Experiments find that KH2PO4 has a piezoelectric coefficient d36 of 22.4 pC/N. Experiment gives HIO3 (sign undetermined) a piezoelectric coefficient d36 of 23.5 pC/N. Experiments find that NH4H2PO4 (tetragonal, 298 K) has a piezoelectric coefficient d36 of 48 pC/N. Experiments find that KH2AsO4 has a piezoelectric coefficient d36 of 19.1 pC/N. Experiments find that NH4H2PO4 (sign convention uncertain, pressure probably taken as positive, 153 K) has a piezoelectric coefficient d36 of -83 pC/N. Experiment gives KH2PO4 (paraelectric, 293 K) a piezoelectric coefficient d36 of 23.2 pC/N. Experiment gives KH2PO4 (sign convention uncertain, 193 K) a piezoelectric coefficient d36 of 50 pC/N. Experiment gives RbH2AsO4 (tetragonal I, 298 K) a piezoelectric coefficient d36 of 28.5 pC/N. Experiment gives KH2PO4 (just above Curie point, 123 K) a piezoelectric coefficient d36 of 1468 pC/N. Experiment gives Li2SO4(H2O) (monoclinic, point group 2) a piezoelectric coefficient d36 of -4.2 pC/N. Experiment gives HIO3 (orthorhombic, 298 K) a piezoelectric coefficient d36 of 23.3 pC/N. Experiments find that Li2SO4(H2O) has a piezoelectric coefficient d36 of 1.1 pC/N. Experiment gives KH2PO4 (133 K) a piezoelectric coefficient d36 of 292 pC/N. Experiments find that KH2AsO4 (I-42d, tetragonal, 273 K) has a piezoelectric coefficient d36 of 22.4 pC/N.